Reported measurements

Experiments find that W (enthalpy of atomization at 298.15 K, 298.15 K) has a cohesive energy of 849.4 kJ/mol.
Experiment gives Y (standard atomisation enthalpy at 298 K, 298 K) a cohesive energy of 423 kJ/mol.
Experiments find that In (standard atomisation enthalpy at 298 K, 298.15 K) has a cohesive energy of 244 kJ/mol.
Experiment gives Ba (enthalpy of atomization) a cohesive energy of 178 kJ/mol.